[experimental] K2SiF6 (hieratite): density = 2.8 g/cm³
[experimental] Ba0.95Sr0.05Ti0.9Zr0.1O3 (ceramic, cubic, X-ray density): density = 6 g/cm³
[experimental] FeTa2O6 (P42/mnm, tapiolite): density = 8.2 g/cm³
[experimental] GeO2 (amorphous): density = 3.7 g/cm³
[experimental] Cu (native copper mineral): density = 8.9 g/cm³
[experimental] CoSbS (Pmn21, marcasite type, ordered, mineral costibite, 298 K): density = 6.9 g/cm³
[experimental] SiC (ceramic, hot-pressed with sintering aids, near fully dense): density = 3.2 g/cm³
[experimental] Na2CO3(H2O)10 (290 K): density = 1.4 g/cm³
[experimental] Pa (Im-3m, β, bcc, phase stable at 1165-1572 C): density = 14 g/cm³
[experimental] Ca2NaHSi3O9 (P-1, pectolite, calculated from X-ray cell): density = 2.9 g/cm³
[experimental] Na2Te2O5 (amorphous): density = 4.2 g/cm³
[experimental] Mg1.4Fe0.6SiS4 (orthorhombic, X-ray density): density = 2.7 g/cm³
[experimental] Li13Ba8GaSb12 (monoclinic, calculated from lattice parameters): density = 4.9 g/cm³
[experimental] PrVO3 (perovskite, from unit-cell volume): density = 6.8 g/cm³
[experimental] CaFeSi2O6 (hedenbergite, 298 K): density = 3.7 g/cm³
[experimental] Mg (P63/mmc, hcp, printed as relative density, 293 K): density = 1.7 g/cm³